Laboratory data

According to lab measurements, Ge (monovacancy) has a vacancy migration energy of 0.2 eV.